Measured properties

formula, source, size of the valence band offset [eV]
"In0.53Ga0.47As (low temperature, about 0 K, with InP, In0.53Ga0.47As's edge is higher)", experimental, 0.36
"Sn (α, with CdTe, Sn's edge is higher)", experimental, 1
"InAs ((110) face, InAs grown on GaAs, with GaAs, InAs's edge is higher)", experimental, 0.18
"ZnSe (average value, annealed crystalline ZnSe on GaAs(110), with GaAs)", experimental, 1.03
"ZnTe (with CdTe, ZnTe's edge is higher)", experimental, 0.1
"AlN (with InN, along [0001])", experimental, 1.32
"Gd2O3 (film, with Si, Si's edge is higher)", experimental, 2.2
"CdTe ((111) face, alpha-Sn on CdTe(111), with Sn)", experimental, 1.1
"(Al0.14Ga0.86)2O3 (β, sputtered Al2O3, type II, with Al2O3, Al2O3's edge is higher)", experimental, 0.85
GaAs (with Ge), experimental, 0.46
"Lu2O3 (film, with Si, Si's edge is higher)", experimental, 3
"Si0.62N0.38 (amorphous, film, both layers hydrogenated amorphous, with Si, Si0.62N0.38's edge is higher)", experimental, 0.15
"InN ((000-1) face, wurtzite, N-polar, includes polarization effects, with GaN, InN's edge is higher)", experimental, 0.54
"CdTe (amorphous Si on cleaved CdTe, with Si)", experimental, 0.75
"InSb ((110) face, amorphous Si on InSb(110), with Si)", experimental, 0
"MoSe2 (monolayer, approximate value, stacked monolayer heterobilayer, with WSe2, WSe2's edge is higher)", experimental, 0.3